Reported measurements

compound & method & standard entropy [J/(mol K)] \\
\hline
TlNO3 (orthorhombic, 298 K) & experiment & 161 \\
CoAs2 (298 K) & experiment & 92.9 \\
Nd (P63/mmc, α, double close-packed hexagonal, 298 K) & experiment & 71.1 \\
Mg (P63/mmc, hcp (A3), 298 K) & experiment & 32.68 \\
Se (black, 298 K) & experiment & 42.44 \\
MnS (298 K) & experiment & 80.4 \\
Mg2Si2O6 (P21/c, clinoenstatite, 298 K) & experiment & 132.7 \\
CaAl2(OH)8(H2O)6 (298 K) & experiment & 610 \\
Fe4N (298 K) & experiment & 155.6 \\
In (tetragonal, uncertain, 298 K) & experiment & 57.8 \\
ZnSiAs2 (integrated from measured Cp, 298 K) & experiment & 129 \\
SiS2 & experiment & 80 \\
CaAl2SiO6 (Ca-Al pyroxene, 298.15 K) & experiment & 141 \\
NH4NO3 (orthorhombic, 298 K) & experiment & 151 \\
CdSeO4 (298 K) & experiment & 164.4 \\
KAl(SO4)2 (hexagonal, 298 K) & experiment & 204.6 \\
Eu(OH)3 (hexagonal, 298 K) & experiment & 119.88 \\
Ag7TlS4 (298 K) & experiment & 503.2 \\
TiSi (orthorhombic, 298 K) & experiment & 49 \\
ZnSb (rhombic, 298 K) & experiment & 82.6 \\
Ca3Al2Si3O12 (grossular, 298 K) & experiment & 256 \\
AlB2 (298.15 K) & experiment & 34.73 \\
CdFe2O4 (298 K) & experiment & 168 \\
Co (298 K) & experiment & 30.06 \\